Experimental results

Researchers measured Co2.71Fe0.29Sn2S2 (trigonal) and found that its unit cell is a = 5.367 Å, c = 13.195 Å. Researchers measured UHg2 (hexagonal) and found that its unit cell is a = 4.976 Å, c = 3.218 Å. Researchers measured La2Si2O7 (P41) and found that its unit cell is a = 6.795 Å, c = 24.871 Å. Researchers measured TiO2 (brookite) and found that its unit cell is a = 9.18 Å, b = 5.45 Å, c = 5.15 Å. When Cu2GeTe3 (diamond-like) is measured, the unit cell is a = 5.92 Å, c = 11.85 Å. Researchers measured Al2Si2O5(OH)4 (kaolinite) and found that its unit cell is a = 5.16 Å, b = 8.94 Å, c = 7.38 Å. Researchers measured NaMoP2O7 (NaFeP2O7 (II) type) and found that its unit cell is a = 7.42 Å, b = 8.108 Å, c = 9.76 Å. Researchers measured NiSe1.225 (powder, monoclinic, distorted NiAs type, 293 K) and found that its unit cell is a = 6.235 Å, b = 3.631 Å. Researchers measured CeNi2Al3 (CaCu5 type superstructure) and found that its unit cell is a = 5.28 Å, c = 4.04 Å. Researchers measured CaSi3Al2O10(H2O)3 (scolecite) and found that its unit cell is a = 18.48 Å, b = 18.95 Å, c = 6.54 Å. Researchers measured Tl2BaFe(NO2)6 (cubic) and found that its unit cell is a = 10.55 Å. Researchers measured ZrC and found that its unit cell is a = 4.7 Å. Researchers measured EuIn2P2 (hexagonal, 90 K) and found that its unit cell is a = 4.083 Å, c = 17.595 Å. Researchers measured CoPt (P4/mmm, L1_0) and found that its unit cell is a = 3.8 Å, c = 3.7 Å. When Si0.246V0.72Ce0.034 (Pm-3n, A15) is measured, the unit cell is a = 4.729 Å. Researchers measured YAlO3 (GdFeO3-type perovskite, ambient conditions) and found that its unit cell is a = 5.18 Å, b = 5.33 Å, c = 7.375 Å. Researchers measured MnBi (high-temperature hexagonal, about 15% of Mn on interstitial sites, 663 K) and found that its unit cell is a = 4.38 Å, c = 6 Å. Researchers measured Mg2Si (β, cubic, precipitate phase in Al-Mg-Si alloys) and found that its unit cell is a = 6.351 Å. Researchers measured KTiOAsO4 and found that its unit cell is b = 6.558 Å. When (LiBH4)2(NH3BH3) (orthorhombic) is measured, the unit cell is a = 8.312 Å, b = 12.428 Å, c = 6.594 Å. When Nd0.5Ca0.15Sr0.35MnO3 (polycrystal, orthorhombic perovskite) is measured, the unit cell is a = 5.417 Å, b = 7.641 Å, c = 5.434 Å. When Al18Si12N8O39 (X-phase, triclinic, triclinic cell, alpha 99.2, beta 90.1, gamma 124.30 deg) is measured, the unit cell is a = 11.2 Å, b = 9.685 Å. When AlNi3 (α', cP4) is measured, the unit cell is a = 3.57 Å. When MoS2 is measured, the unit cell is a = 3.16 Å. When GeNCa3 (Pm-3m, cubic antiperovskite) is measured, the unit cell is a = 4.757 Å. Researchers measured KCdCl3 (NH4CdCl3 type) and found that its unit cell is a = 14.56 Å, b = 8.78 Å, c = 3.99 Å. When LaS (Fm-3m, NaCl type) is measured, the unit cell is a = 5.842 Å. Researchers measured BaTiSi3O9 (benitoite) and found that its unit cell is a = 6.643 Å, c = 9.757 Å. When Li0.5La0.5MoO4 (I41/a, scheelite) is measured, the unit cell is a = 5.307 Å, c = 11.67 Å. When KFe4Si3O10(OH)2 (ferriannite-1M, 298 K) is measured, the unit cell is a = 5.43 Å, b = 9.4 Å, c = 10.34 Å. Researchers measured PbTa2O6 (orthorhombic ferroelectric, 298 K) and found that its unit cell is a = 17.68 Å, b = 17.72 Å. Researchers measured Ba3Zn2Fe24O41 (P63/mmc, Z-type hexagonal ferrite (Zn2Z)) and found that its unit cell is a = 5.88 Å, c = 52.3 Å.